According to lab measurements, NaCl (4 K) has an elastic constant C11 of 58.34 GPa.

In the laboratory, Be (hexagonal, 225 K) shows an elastic constant C11 of 296.4 GPa.

In the laboratory, Al2O3 (1300 K) shows an elastic constant C11 of 451.9 GPa.

In the laboratory, KBr (1003 K) shows an elastic constant C11 of 15.11 GPa.

According to lab measurements, Ti0.728Nb0.2286Zr0.0209Ta0.0069O0.0156 (Im-3m, β (bcc), composition converted from wt%) has an elastic constant C11 of 125 GPa.

According to lab measurements, Pd (220 K) has an elastic constant C11 of 226.51 GPa.

In the laboratory, CsBr (adiabatic, 77 K) shows an elastic constant C11 of 33.43 GPa.

According to lab measurements, LiF (Fm-3m, NaCl structure) has an elastic constant C11 of 113 GPa.